{"formula": "NiO (film, 1s, approximate, in mixed tribofilm, for O)", "source": "measured", "core-level binding energy [eV]": 530}
{"formula": "Na (2s, for Na)", "source": "measured", "core-level binding energy [eV]": 63.7}
{"formula": "GdF3 (4d5/2, for Gd)", "source": "measured", "core-level binding energy [eV]": 147.5}
{"formula": "C3N4 (powder, graphitic, 1s, lattice C-N-C carbon, contamination C 1s at 284.8 eV, for C)", "source": "measured", "core-level binding energy [eV]": 288.3}
{"formula": "CuF2 (2p3/2, for Cu)", "source": "measured", "core-level binding energy [eV]": 936.1}
{"formula": "Ta (5p1/2, for Ta)", "source": "measured", "core-level binding energy [eV]": 42.4}
{"formula": "K (Im-3m, (110) face, bcc, 3p, bulk component, for K)", "source": "measured", "core-level binding energy [eV]": 18.354}
{"formula": "CuP2 (2p3/2, for P)", "source": "measured", "core-level binding energy [eV]": 129.7}
{"formula": "SiO2 (α-cristobalite, 2p, for Si)", "source": "measured", "core-level binding energy [eV]": 103.25}
{"formula": "Sr (M4 (3d3/2), for Sr)", "source": "measured", "core-level binding energy [eV]": 135}
{"formula": "V (V 2p3/2, for V)", "source": "measured", "core-level binding energy [eV]": 512.6}
{"formula": "Tm (5p, doublet not resolved, for Tm)", "source": "measured", "core-level binding energy [eV]": 32}
{"formula": "Sm2SrAl2O7 (powder, 1s, component assigned to Sr-O bonds, for O)", "source": "measured", "core-level binding energy [eV]": 530.1}
{"formula": "HfO2 (film, 4f7/2, Hf4+ component, C 1s at 285.0 eV, for Hf)", "source": "measured", "core-level binding energy [eV]": 17.16}
{"formula": "MnMoO4 (powder, 3d5/2, fresh catalyst, for Mo)", "source": "measured", "core-level binding energy [eV]": 232.05}
{"formula": "CuFeO2 (R-3m, powder, delafossite, 2p3/2, for Cu, 298 K)", "source": "measured", "core-level binding energy [eV]": 932.5}